Experimental results

composition	refractive index (lab-measured)
NaAlSiO4 (at 589 nm, carnegieite (triclinic), greatest principal value)	1.514
Mn2SiO4 (at 589 nm, tephroite)	1.786
CaSO4 (at 589 nm, anhydrite)	1.576
Mg(PO3)2 (amorphous, at 546.1 nm)	1.4974
BaZr(SiO3)3 (at 589 nm, greatest principal value)	1.691
C (Fd-3m, diamond)	2.424
KAlSi3O8 (orthoclase, mean over polarisations)	1.53
Rb2SeO4 (at 434 nm, orthorhombic, middle principal value)	1.5668
Ta2O5 (film, at 500 nm, ion-beam sputtered, average over graded film, slight suboxide content)	2.1591
LiNbO3 (at 579 nm, doped with 5 mol% MgO, Li/Nb = 0.97, along c)	2.2062
KCl (at 2000 nm)	1.475
AgAsS2 (at 589 nm, trechmannite, in the basal plane)	2.6